Experimental results

formula & method & Vickers hardness [GPa] \\
\hline
CsI (Pm-3m, CsCl structure, 298 K) & experiment & 0.12 \\
Al (fcc, Meyer hardness, 1.08 HV, load about 2 N) & experiment & 0.173 \\
Al6Si2O13 (ceramic, mullite, grain-growth annealed (M-75), load 4.90 N) & experiment & 11.7 \\
Y2O3 (ceramic, 98% dense, spark plasma sintered at 1373 K, annealed) & experiment & 8.3 \\
Al6Si2O13 (ceramic, mullite, grain-growth annealed (M-75), load 9.80 N) & experiment & 10.9 \\
Si3N4 (ceramic, HIP-sintered with Al2O3 and Y2O3 additives) & experiment & 14.3 \\
SiC (ceramic, technical ceramic, bulk density 3.10 g/cm3) & experiment & 25 \\
CaTiO3 (polycrystal) & experiment & 9.1 \\